Values from experiment

Pt0.65Ir0.35 (293.15 K) | lab-measured | resistivity 36 μΩ cm
Mo (near 273 K (temperature printed as 237 K)) | lab-measured | resistivity 5.03 μΩ cm
Ag (conductivity, 999.8 fine, 373 K) | lab-measured | resistivity 2.13 μΩ cm
Ti0.757Sn0.243 (polycrystal, annealed 330 h at 900 C, furnace cooled, 298 K) | lab-measured | resistivity 99.7 μΩ cm